Experiment gives Ta0.97W0.03 (polycrystal, HV1, strip annealed 1150 °C 35 min) a Vickers hardness of 127 kgf/mm².
Experiment gives LaB6 a Vickers hardness of 2000 kgf/mm².
Experiment gives Si3N4 (ceramic, hot-pressed) a Vickers hardness of 1800 kgf/mm².
Experiment gives Fe0.879Si0.121 (6.5 wt% Si alloy) a Vickers hardness of 395 kgf/mm².